Reported measurements

[lab-measured] Au (monovacancy, trapping model analysis): vacancy formation energy = 0.98 eV
[lab-measured] Au (for Au): vacancy formation energy = 0.98 eV
[lab-measured] Ag (average of experimental values): vacancy formation energy = 1.1 eV
[lab-measured] Cu (Fm-3m, fcc): vacancy formation energy = 1.29 eV
[lab-measured] Ni: vacancy formation energy = 1.74 eV
[lab-measured] Pb: vacancy formation energy = 0.53 eV
[lab-measured] Te (approximate, from quenched-in acceptor concentration attributed to vacancies): vacancy formation energy = 0.8 eV
[lab-measured] Si (neutral vacancy, for Si): vacancy formation energy = 3.6 eV